Experimental results

Measurements on LiKPO3F(H2O) yield a monoclinic angle β of 109.55 °. Measurements on V2O3 (monoclinic, 148 K) yield a monoclinic angle β of 96.75 °. Measurements on Na2CoAlF7 (monoclinic weberite type (Z = 16), 298 K) yield a monoclinic angle β of 99.67 °. Measurements on Rb0.8UO3Cl0.8 (monoclinic, non-stoichiometric, x about 0.8) yield a monoclinic angle β of 104.56 °. Measurements on Nb2Co(P2O7)3 yield a monoclinic angle β of 90.76 °. Measurements on Mn2Fe(CN)6(H2O)8 (monoclinic) yield a monoclinic angle β of 98.5 °. By experiment, one obtains for Sr(BrO3)2(H2O) (I2/c setting) a monoclinic angle β of 91.82 °. Measurements on Ca9Si6O18H2(OH)8(H2O)6 (jennite, A-centred monoclinic subcell) yield a monoclinic angle β of 101.9 °. By experiment, one obtains for Na3Mg(PO4)(CO3) (bradleyite) a monoclinic angle β of 90.42 °. Measurements on BaSe2 (ThC2 type) yield a monoclinic angle β of 118.48 °. By experiment, one obtains for Na0.55Mn2O4(H2O)1.5 (powder, birnessite, 298 K) a monoclinic angle β of 103.18 °. By experiment, one obtains for CsBa2I5 a monoclinic angle β of 90.194 °. Measurements on LiTm2Cl5 yield a monoclinic angle β of 95.5 °. Measurements on Ca2Mn3O8 (powder) yield a monoclinic angle β of 109.8 °. Measurements on Cs4Sn2Se6 (monoclinic) yield a monoclinic angle β of 135.15 °. By experiment, one obtains for Sc5Cl8N a monoclinic angle β of 130.13 °. By experiment, one obtains for F2 (α, below 45.6 K) a monoclinic angle β of 102.17 °. Measurements on In4(P2S6)3 (monoclinic, low-temperature, setting with a and c interchanged) yield a monoclinic angle β of 107.5 °. By experiment, one obtains for Rb2Cu(SO4)2(H2O)6 (Tutton's salt, 77 K) a monoclinic angle β of 105.4 °. By experiment, one obtains for NaCa2Al2(AsO4)2F4(OH)2(H2O) (esperanzaite, monoclinic) a monoclinic angle β of 105.32 °. By experiment, one obtains for WO2 (monoclinic) a monoclinic angle β of 120.5 °. Measurements on SmPO4 (monazite) yield a monoclinic angle β of 103.86 °. Measurements on La11Ni4Ge6 (La11Ni4Ge6 type) yield a monoclinic angle β of 106.13 °. Measurements on (WCl4(NSCl))2 (P21/n setting, 291 K) yield a monoclinic angle β of 91.35 °. By experiment, one obtains for Ba2YAlO5 (monoclinic) a monoclinic angle β of 117.2 °. By experiment, one obtains for U4Ga20Pt11 (U4Ga20Ni11 type) a monoclinic angle β of 124.71 °. Measurements on Pb5Bi18Se32 (monoclinic) yield a monoclinic angle β of 102.28 °. Measurements on HfF4 (monoclinic) yield a monoclinic angle β of 94.48 °. By experiment, one obtains for Ca(H2O)3Al2Si3O10 (scolecite) a monoclinic angle β of 90.64 °. By experiment, one obtains for Mg2NiH4 (monoclinic, low-temperature form, below 250 C) a monoclinic angle β of 93.23 °. By experiment, one obtains for Cr3S4 (mC14, I2/m setting) a monoclinic angle β of 91.5 °. Measurements on NaLiSi2O5(H2O)2 (silinaite) yield a monoclinic angle β of 96.67 °.